Values from experiment

In the laboratory, RbHSO4 (along c, 300 K) shows a linear thermal expansion coefficient of 70 10⁻⁶/K.

According to lab measurements, La2Zr2O7 (pyrochlore, 303 to 1273 K) has a linear thermal expansion coefficient of 9.1 10⁻⁶/K.

In the laboratory, Al2O3 (ceramic, 99.5% alumina) shows a linear thermal expansion coefficient of 8.8 10⁻⁶/K.

According to lab measurements, Al0.8Ga0.2PO4 (low cristobalite, orthorhombic, mean below transition to cubic phase, along a) has a linear thermal expansion coefficient of 23 10⁻⁶/K.

In the laboratory, In (tetragonal, in the basal plane, 293 K) shows a linear thermal expansion coefficient of 52.9 10⁻⁶/K.

In the laboratory, ZnF2 (P42/mnm, rutile, along c, 723 K) shows a linear thermal expansion coefficient of 19 10⁻⁶/K.

In the laboratory, BaY2F8 (along b, 100 K) shows a linear thermal expansion coefficient of 9.5 10⁻⁶/K.

In the laboratory, Cu2GeS3 (high-temperature form, 300 K) shows a linear thermal expansion coefficient of 7.2 10⁻⁶/K.